Experimental results

CdSe (hexagonal) was studied experimentally, and its electron affinity equals 4.95 eV. GaSb (cubic, 300 K) was studied experimentally, and its electron affinity equals 4.06 eV. Ar (solid, band gap minus photoemission threshold) was studied experimentally, and its electron affinity equals -0.3 eV. As measured, CuInSe2 is found to have an electron affinity of 4.6 eV. CuGaSe2 was studied experimentally, and its electron affinity equals 4 eV. As measured, InSb (300 K) is found to have an electron affinity of 4.59 eV. GaN was studied experimentally, and its electron affinity equals 2.8 eV. ZnSe (zincblende) was studied experimentally, and its electron affinity equals 4.09 eV. SiC (P63mc, 6H) was studied experimentally, and its electron affinity equals 3.3 eV. As measured, AlAs (300 K) is found to have an electron affinity of 3.5 eV. As measured, CsAu is found to have an electron affinity of 1.4 eV. Ge (approximate value) was studied experimentally, and its electron affinity equals 4.13 eV. AlSb (300 K) was studied experimentally, and its electron affinity equals 3.6 eV. As measured, GaAs ((100) face) is found to have an electron affinity of 4 eV. ZnTe (F-43m, zincblende) was studied experimentally, and its electron affinity equals 3.5 eV. GaAs ((110) face) was studied experimentally, and its electron affinity equals 4.07 eV. Na2KSb (film, approximate, before Cs addition) was studied experimentally, and its electron affinity equals 1 eV. As measured, SnS2 is found to have an electron affinity of 4.24 eV. SiC (P63mc, 4H) was studied experimentally, and its electron affinity equals 3.1 eV. As measured, TiO2 (P42/mnm, film, rutile, valence band edge from UPS minus optical gap) is found to have an electron affinity of 4.01 eV. C (Fd-3m, film, (111) face, diamond, H-terminated surface, highly P-doped, approximate) was studied experimentally, and its electron affinity equals 0.2 eV. GaAs ((100) face, MBE-grown surface) was studied experimentally, and its electron affinity equals 4.2 eV. As measured, GaSb (zincblende, 298 K) is found to have an electron affinity of 4.03 eV. As measured, GaSb is found to have an electron affinity of 4.03 eV. As measured, ZnS (hexagonal) is found to have an electron affinity of 3.9 eV. C (Fd-3m, film, (111) face, diamond, O-terminated surface, highly P-doped, approximate) was studied experimentally, and its electron affinity equals 0 eV. As measured, ZnSe is found to have an electron affinity of 3.9 eV. As measured, PdSe2 (10.5 nm thick nanosheet) is found to have an electron affinity of 4.35 eV. Na3Sb (hexagonal, n-type) was studied experimentally, and its electron affinity equals 2.5 eV. As measured, ZrO2 (film) is found to have an electron affinity of 2 eV. CdS was studied experimentally, and its electron affinity equals 4.6 eV. As measured, GaSb is found to have an electron affinity of 4.08 eV.